Experimental results

[measured] SbCl5 (axial, molecular solid, for Sb-Cl, 243 K): bond length = 2.33 Å